Laboratory data

compound	magnetic order (measured)
Y3Fe4.976Ru0.024O12 (garnet)	ferrimagnetic
MnSi (P213, B20, incommensurate long-wavelength (180 Å) helical order in zero field)	antiferromagnetic
CsMnF4(H2O)2 (canted, weak ferromagnetic moment)	antiferromagnetic
NdFe4As12	ferromagnetic
DyCo2Ge2	antiferromagnetic
Mn2N (ξ, Mo2C type)	antiferromagnetic
CoFe2O4 (Fd-3m, spinel, inverse spinel)	ferrimagnetic
Cr (static spin density wave at low temperatures, along [100])	antiferromagnetic
Fe2O3 (hematite (α), spin-canted at room temperature, weak net moment in basal plane)	antiferromagnetic
YFe2O3.97	antiferromagnetic
CrO2 (powder, acicular recording particles)	ferromagnetic
Fe0.9Mn0.1PO4 (Pnma, η (heterosite))	antiferromagnetic
Y3Co5Ni8B2	ferromagnetic
CrCl2 (orthorhombic, rutile-related)	antiferromagnetic
Fe2O3 (R-3c, corundum, weak ferromagnetism from spin canting)	antiferromagnetic
Pr0.67Sr0.33Mn0.9Fe0.1O3 (Pnma, polycrystal, orthorhombic perovskite)	ferromagnetic